Cr2Ge2Te6 (bilayer, approximate) | experimental | Curie temperature 28 K
HgCr2Se4 | experimental | Curie temperature 105.5 K
In0.95Mn0.05P (film, highest observed, Mn-ion-implanted and pulsed-laser-annealed InP, approximate Mn content) | experimental | Curie temperature 40 K
CuCr2Se4 | experimental | Curie temperature 433 K
Gd5Ge2Si1.2Sn0.8 (first-order magnetostructural transition) | experimental | Curie temperature 172.7 K
CrS1.19 (NiAs type) | experimental | Curie temperature 305 K
Gd | experimental | Curie temperature 290 K
RbNi0.75Co0.25F3 | experimental | Curie temperature 115 K
La0.85Na0.15MnO3 (polycrystal, rhombohedral, at 1 kOe) | experimental | Curie temperature 313 K
Dy0.75Ho0.25 | experimental | Curie temperature 50 K
BiMnO3 (monoclinic distorted perovskite) | experimental | Curie temperature 103 K
CrMn2O4 (spinel) | experimental | Curie temperature 65 K
CuCr2Se4 (Fd-3m, spinel) | experimental | Curie temperature 430 K
Sr2FeMoO6 (film, double perovskite, film on SrTiO3(100)) | experimental | Curie temperature 380 K
Gd5Si2Ge2 (O(I), extrapolated; O(I) phase field-induced above its structural transition) | experimental | Curie temperature 308 K
Cr5S6 (ferrimagnetic; further magnetic transformation at 158 K) | experimental | Curie temperature 305 K